Experimental results

Au4Mn (Fm-3m, disordered fcc) | measured | Curie temperature 120 K
Pr0.67Ba0.22Sr0.11MnO3 (Pnma, orthorhombic perovskite, in 0.05 T) | measured | Curie temperature 216 K
MnFe2O4 (Fd-3m, polycrystal, spinel, slowly cooled and annealed, inversion 0.05-0.08) | measured | Curie temperature 555 K
LaBaMn2O6 (A-site-ordered double perovskite, approximate) | measured | Curie temperature 335 K
CsFeF3 (hexagonal BaTiO3 type (6H), ferrimagnetic) | measured | Curie temperature 60 K
ErCo3B2 | measured | Curie temperature 15 K
Fe0.2Co0.8 | measured | Curie temperature 1183 K
FePd (polycrystal, approximate; initially disordered sample, ordering during heating) | measured | Curie temperature 740 K
Fe3Sn2 (approximate) | measured | Curie temperature 660 K
SmMn2Ge2 (upper ferromagnetic phase; antiferromagnetic at intermediate temperatures) | measured | Curie temperature 346 K
U2PtSi3 | measured | Curie temperature 8 K
SrRuO3 | measured | Curie temperature 165 K
Sr2CrReO6 (I4/m, double perovskite, 87-90% B-site order) | measured | Curie temperature 635 K
PrBaMn2O6 (P4/mmm, A-site-ordered double perovskite, approximate) | measured | Curie temperature 320 K
Fe0.5Mn0.1Al0.4 (powder, disordered bcc, extrapolated to zero mean hyperfine field; re-entrant spin glass below about 30 K) | measured | Curie temperature 215 K
Tb3Co0.4Fe4.2Ge0.4O12 | measured | Curie temperature 465 K